{"formula": "FeOOH (powder, goethite, microcrystalline sample, for Fe, 78 K)", "source": "lab-measured", "hyperfine field [kOe]": 495}
{"formula": "Fe2.2C (ε'-carbide, hexagonal, magnetic component, catalytically synthesized at 255 C, for Fe)", "source": "lab-measured", "hyperfine field [kOe]": 173}